Laboratory data

| compound | unit cell, experimental |
|---|---|
| AsS (realgar, monoclinic, 298 K) | a = 9.29 Å, b = 13.53 Å, c = 6.57 Å |
| CoSe2 (marcasite type, axes set with a shortest) | a = 3.6 Å, b = 4.84 Å |
| Ni0.74Ti0.24Fe2.02O4 (Fd-3m, polycrystal, spinel, 298 K) | a = 8.37 Å |
| PbNb2S5 (orthorhombic) | c = 35.67 Å |